Values from experiment

Pu0.92Al0.08 (Fm-3m, δ, calorimetric) by measurement -> Debye temperature 130 K
Nd3Ga5O12 (Ia-3d, garnet) by measurement -> Debye temperature 513.4 K